Experiment gives Al (for Sb, 721 to 893 K) an activation energy of diffusion of 121.8 kJ/mol.

Experiment gives Mo (for H, 770 to 1170 K) an activation energy of diffusion of 10.6 kJ/mol.

Experiments find that Zr (β, chemical diffusion, for H, 1033 to 1283 K) has an activation energy of diffusion of 34.8 kJ/mol.

Experiments find that Ni3Al (Pm-3m, L1_2, Al diffusivity derived from interdiffusion, for Al) has an activation energy of diffusion of 243 kJ/mol.

Experiment gives Fe (γ, for C) an activation energy of diffusion of 137.72 kJ/mol.

Experiments find that Be (for Ni, 1073 to 1523 K) has an activation energy of diffusion of 242.8 kJ/mol.

Experiments find that SiO2 (amorphous, for N2) has an activation energy of diffusion of 109 kJ/mol.

Experiments find that La0.75Ca0.25CrO3 (ceramic, bulk Sr-Ca interdiffusion, for Sr) has an activation energy of diffusion of 318 kJ/mol.

Experiments find that YPO4 (I41/amd, zircon structure, 3He, synthetic, for He) has an activation energy of diffusion of 123 kJ/mol.

Experiment gives Fe0.883Si0.117 (polycrystal, for Fe, 1073 to 1573 K) an activation energy of diffusion of 216.5 kJ/mol.

Experiments find that Al (dilute, for Ni) has an activation energy of diffusion of 146 kJ/mol.

Experiment gives AuCu3 (polycrystal, disordered, for Au, 823 to 1173 K) an activation energy of diffusion of 159.9 kJ/mol.

Experiments find that Ta (below 198 K, for H) has an activation energy of diffusion of 3.86 kJ/mol.

Experiments find that SF6 (bcc, apparent NMR value, molecular self-diffusion, plastic phase, for SF6) has an activation energy of diffusion of 37.7 kJ/mol.

Experiment gives Fe (Im-3m, α (bcc), for Co, 973 to 1063 K) an activation energy of diffusion of 226 kJ/mol.

Experiments find that W (for W) has an activation energy of diffusion of 594 kJ/mol.

Experiments find that Fe (Fm-3m, γ, average of literature values, for S) has an activation energy of diffusion of 222.4 kJ/mol.

Experiments find that Au (polycrystal, for Fe, 1027 to 1221 K) has an activation energy of diffusion of 174.2 kJ/mol.

Experiments find that Cd (for Cd, in the basal plane, 420 to 600 K) has an activation energy of diffusion of 82 kJ/mol.

Experiment gives Mg2SiO4 (olivine, for Mg, along [001]) an activation energy of diffusion of 444 kJ/mol.

Experiment gives TiAl (P4/mmm, polycrystal, L1_0, fit below 1470 K, for Ti) an activation energy of diffusion of 261 kJ/mol.

Experiment gives Ta (for O) an activation energy of diffusion of 114.3 kJ/mol.

Experiments find that Zn (for Zn) has an activation energy of diffusion of 96 kJ/mol.

Experiments find that Cd (for Hg, along c, 423 to 573 K) has an activation energy of diffusion of 78.6 kJ/mol.